Values from experiment

Q: What hole mobility has been measured for WSi2 (P6222, CrSi2 type, hexagonal, 300 K)?
A: 220 cm²/(V s).

Q: What hole mobility has been measured for CdTe (F-43m, zincblende, p-type doped, highest value)?
A: 80 cm²/(V s).

Q: What hole mobility has been measured for C (2e+18 carriers per cm³, graphite, majority carriers, hot pressed and annealed pyrolytic graphite, in the basal plane, 77 K)?
A: 62000 cm²/(V s).

Q: What hole mobility has been measured for GaAs (F-43m, zincblende, drift)?
A: 340 cm²/(V s).

Q: What hole mobility has been measured for Ge (300 K)?
A: 2400 cm²/(V s).

Q: What hole mobility has been measured for ZnO (film, 4e+17 carriers per cm³, p-type, As-doped)?
A: 35 cm²/(V s).

Q: What hole mobility has been measured for ZnO (film, 6e+18 carriers per cm³, p-type, P-doped, MBE on r-plane sapphire)?
A: 1.5 cm²/(V s).

Q: What hole mobility has been measured for SrCu2O2 (film, p-type)?
A: 0.5 cm²/(V s).

Q: What hole mobility has been measured for Sb2Te3 (film, 1.3e+20 carriers per cm³, p-type, as-deposited nearly amorphous sputtered film, Te-rich (66 at% Te))?
A: 5.5 cm²/(V s).

Q: What hole mobility has been measured for Cd (293 K)?
A: 8 cm²/(V s).

Q: What hole mobility has been measured for Hg0.8Cd0.2Te (F-43m, zincblende, 77 K)?
A: 700 cm²/(V s).

Task: give the experimental result for ZnSb (Pbca, orthorhombic).
Answer: hole mobility 700 cm²/(V s)

Task: give the experimental result for GaAs (1e+17 carriers per cm³, p-type, carriers is doping concentration, 298 K).
Answer: hole mobility 300 cm²/(V s)

Task: give the experimental result for PbTe (1.1e+19 carriers per cm³, p-type, Tl-doped, 0.1 mole % in mixture, Hall, 77 K).
Answer: hole mobility 5800 cm²/(V s)

Q: What hole mobility has been measured for InAs (film, nominally undoped p-type, MBE-grown, highest reported, 300 K)?
A: 670 cm²/(V s).

Task: give the experimental result for GaAs (film, 2.3e+15 carriers per cm³, p-type, undoped epitaxial layer, 77 K).
Answer: hole mobility 4160 cm²/(V s)

Task: give the experimental result for C (Fd-3m, diamond, light doping, 1e14 cm-3, 298 K).
Answer: hole mobility 1800 cm²/(V s)

Task: give the experimental result for Ga0.47In0.53As (F-43m, zincblende, guide value, 300 K).
Answer: hole mobility 400 cm²/(V s)

Task: give the experimental result for Ge (p-type, Ga-doped, 297 K Hall coefficient 120 cm3/C, Hall, 77 K).
Answer: hole mobility 3760 cm²/(V s)

Q: What hole mobility has been measured for PbSe (Fm-3m, NaCl type, 298 K)?
A: 770 cm²/(V s).

Task: give the experimental result for GaAs (1.2e+18 carriers per cm³, p-type, 297 K).
Answer: hole mobility 162 cm²/(V s)

Task: give the experimental result for C (Fd-3m, film, 3e+16 carriers per cm³, diamond, B-doped polycrystalline CVD film, Hall).
Answer: hole mobility 33 cm²/(V s)

Task: give the experimental result for GaAs (F-43m, 1e+18 carriers per cm³, zincblende, p-type, 298 K).
Answer: hole mobility 150 cm²/(V s)

Task: give the experimental result for Ge (highest mobility, 300 K).
Answer: hole mobility 1900 cm²/(V s)

Q: What hole mobility has been measured for CdSe (P63mc, wurtzite, 300 K)?
A: 75 cm²/(V s).

Task: give the experimental result for Ne (solid, near triple point).
Answer: hole mobility 0.011 cm²/(V s)

Task: give the experimental result for C.
Answer: hole mobility 2100 cm²/(V s)

Task: give the experimental result for IrSb3 (2.4e+19 carriers per cm³, skutterudite, 298 K).
Answer: hole mobility 1050 cm²/(V s)

Q: What hole mobility has been measured for Se (amorphous, trap-limited drift mobility, drift, 293 K)?
A: 0.14 cm²/(V s).

Task: give the experimental result for GaAs (highest-quality undoped, 300 K).
Answer: hole mobility 400 cm²/(V s)

Task: give the experimental result for Cu2O (film, cubic, p-type, polycrystalline, pulsed laser deposited at 500 °C, Hall).
Answer: hole mobility 107 cm²/(V s)

Task: give the experimental result for Si (Fd-3m, diamond, near-intrinsic, drift, 300 K).
Answer: hole mobility 480 cm²/(V s)